Laboratory data

MgSO4(H2O)7 (P212121, at 431 nm, epsomite, middle principal value) | experimental | refractive index 1.4623
LiNbO3 (at 1150 nm, stoichiometric composition, along c, 298 K) | experimental | refractive index 2.1506
ZrO2 (film, visible) | experimental | refractive index 2.18
CaSnSiO5 (at 589 nm, malayite, least principal value) | experimental | refractive index 1.765
CaF2 (Fm-3m, at 199 nm, fluorite, relative to air, 288 K) | experimental | refractive index 1.4961
(NH4)2Ru(NO)(OH)Cl4 (least principal value) | experimental | refractive index 1.757
Al2O3 (R-3c, at 589 nm, corundum, mean of ordinary and extraordinary) | experimental | refractive index 1.76
NaNO2 (orthorhombic, middle principal value) | experimental | refractive index 1.425
Zn2SiO4 (R-3, at 671 nm, willemite, along c) | experimental | refractive index 1.7181
(NH4)2Mg(SO4)2(H2O)6 (at 656.3 nm, boussingaultite, greatest principal value) | experimental | refractive index 1.476
Na (film, at 253.6 nm, vacuum deposited) | experimental | refractive index 0.026
C (Fd-3m, at 470 nm, diamond, 298 K) | experimental | refractive index 2.444
SiO2 (at 198 nm, hexagonal, along c, 291 K) | experimental | refractive index 1.6639
Ca2ZnSi2O7 (P-421m, at 589 nm, hardystonite, along c) | experimental | refractive index 1.657
MnO(OH) (at 671 nm, manganite, lithium light, middle principal value) | experimental | refractive index 2.25
NaCl (film, evaporated film, representative value) | experimental | refractive index 1.54